Values from experiment

- Cu (3p1/2, for Cu): core-level binding energy (measured) 77.2 eV
- V2O5 (2p3/2, pellet, for V): core-level binding energy (measured) 517 eV
- Bi (5d3/2, for Bi): core-level binding energy (measured) 27.4 eV
- BaTiO3 (film, hexagonal, 2p1/2, nanocrystals in amorphous film, for Ti): core-level binding energy (measured) 463.25 eV
- In (4d5/2, for In): core-level binding energy (measured) 17 eV
- (NH4)5Mo2Cl9(H2O) (Mo 3d5/2, for Mo): core-level binding energy (measured) 229.3 eV
- SiO2 (Si 2p, referenced to C 1s = 284.4 eV, for Si): core-level binding energy (measured) 103.35 eV
- CeF4(H2O) (3d5/2, for Ce): core-level binding energy (measured) 902.9 eV
- Sm (M5, for Sm): core-level binding energy (measured) 1081 eV
- Bi (5s, for Bi): core-level binding energy (measured) 160 eV
- ZnS (Zn 3s, C 1s reference 285 eV, for Zn): core-level binding energy (measured) 140.1 eV
- TiO2 (powder, 2p1/2, 85% anatase/15% rutile support with 0.3 wt% Au-Pd, for Ti): core-level binding energy (measured) 464.6 eV
- WS2 (4f7/2, for W): core-level binding energy (measured) 33 eV
- Gd (3d3/2, for Gd): core-level binding energy (measured) 1221.9 eV
- ZnI2 (2p3/2, for Zn): core-level binding energy (measured) 1022.9 eV
- Bi2Sr2CaCu2O8 (O 1s, intrinsic peak, for O): core-level binding energy (measured) 528.5 eV
- Lu (3d3/2, for Lu): core-level binding energy (measured) 1639 eV
- Ni2O3 (1s, for O): core-level binding energy (measured) 530 eV
- KCl (powder, 2p3/2, relative to vacuum, charging-corrected with C 1s = 290.0 eV, for K): core-level binding energy (measured) 297.8 eV
- K2PtBr4 (Pt 4f7/2, for Pt): core-level binding energy (measured) 72.8 eV
- LiNbO3 (R3c, 2s, Ti-diffused surface after Ar+ etching, C1s = 284.58 eV, for O): core-level binding energy (measured) 23.08 eV
- AlN (film, Al 2p, sputtered film on D6 steel, C 1s at 284.8 eV, for Al): core-level binding energy (measured) 74 eV
- Ir (4d3/2, for Ir): core-level binding energy (measured) 311.9 eV
- Sm (5p1/2, for Sm): core-level binding energy (measured) 21.3 eV